According to lab measurements, W (293 K) has an elastic constant C11 of 523 GPa. According to lab measurements, CdTe (cubic, 298 K) has an elastic constant C11 of 53.51 GPa.